Q: What melting point has been measured for Mg12Ce?
A: 884 K.